Table 7. Gap of some solids
Material	Eg (eV)
plutonium	0
rubidium calcium fluoride	10.9